Bi1.6Pb0.4SrLaCuO6 (Bi-2201, annealed in N2, nominal oxygen content) by measurement -> superconducting temperature 23 K
Sn (film, depends on film formation temperature) by measurement -> superconducting temperature 4.1 K
Pr2Ba4Cu7O14.28 (polycrystal, onset, vacuum-reduced and quenched) by measurement -> superconducting temperature 26 K
HgBa2CuO4 (Hg-1201, oxygen-excess O4+delta, formal Cu valence +2.02) by measurement -> superconducting temperature 71 K
Mo6S8 (Chevrel) by measurement -> superconducting temperature 1.6 K
K2Ba4C60 (bcc) by measurement -> superconducting temperature 3.6 K
ZrN by measurement -> superconducting temperature 9.45 K
Re24Ti5 (A12) by measurement -> superconducting temperature 6.6 K
HgBa2CuO4.0825 (Hg-1201, tetragonal, optimum oxygen doping) by measurement -> superconducting temperature 95 K
Nd1.85Ce0.15CuO4 (optimised Ce and O content, slightly oxygen-deficient) by measurement -> superconducting temperature 24 K
Cu0.5C0.5Ba2Ca3Cu4O11 (polycrystal) by measurement -> superconducting temperature 117 K
UPt3 (hexagonal, upper of two transitions, zero field) by measurement -> superconducting temperature 0.494 K
Tl2Ba2Ca2Cu3O10 (film, 2223, highest reached) by measurement -> superconducting temperature 125 K
Bi2Sr2CuO6 (2201, ideal formula) by measurement -> superconducting temperature 10 K
YBa2Cu3O7 (film, on Ag-buffered stainless steel) by measurement -> superconducting temperature 84 K
ErBa2Cu3O7 (onset; nominal O7) by measurement -> superconducting temperature 93 K
Cs6Mo24Se26 (onset of transition) by measurement -> superconducting temperature 3 K
Mg(B0.9836C0.0164)2 (polycrystal, stearic acid doped tape, C content estimated from a axis, minor MgO) by measurement -> superconducting temperature 35.5 K
YPd2Sn (Fm-3m, polycrystal, full Heusler) by measurement -> superconducting temperature 5.4 K
Tl2Ba2CuO6 (I4/mmm, Tl-2201) by measurement -> superconducting temperature 90 K
Mo0.61Ru0.39 by measurement -> superconducting temperature 7.18 K
Tl2Ba2Ca2Cu3O10 (ceramic, 2223, tetragonal, diamagnetic onset; annealed 150 h at 750 C in sealed evacuated quartz; nominal Tl1.7Ba2Ca2.3Cu3Oz) by measurement -> superconducting temperature 128.5 K
TlBa2CaCu2O7 (film, 1212, in situ growth, after 800 C ex situ anneal) by measurement -> superconducting temperature 95 K
CoLa3 (Pnma, D0_11) by measurement -> superconducting temperature 4.28 K